By experiment, one obtains for Zn (for Sn, along c, 571 to 673 K) a diffusion prefactor D0 of 0.15 cm²/s.
Measurements on Fe (γ, fcc, for C) yield a diffusion prefactor D0 of 0.67 cm²/s.
By experiment, one obtains for Al0.972Zn0.028 (polycrystal, for Zn, 613 to 893 K) a diffusion prefactor D0 of 0.22 cm²/s.
Measurements on Fe2O3 (for Fe) yield a diffusion prefactor D0 of 400000 cm²/s.
By experiment, one obtains for Al (for Zn) a diffusion prefactor D0 of 0.177 cm²/s.
Measurements on Ti (polycrystal, β, low-energy term of two-exponential fit, for Co, 1183 to 1923 K) yield a diffusion prefactor D0 of 0.013 cm²/s.
Measurements on Mg2SiO4 (olivine, O3 site, for O, 1745 to 2007 K) yield a diffusion prefactor D0 of 0.029 cm²/s.
By experiment, one obtains for Ti (polycrystal, β, for Mn, 1173 to 1873 K) a diffusion prefactor D0 of 0.0061 cm²/s.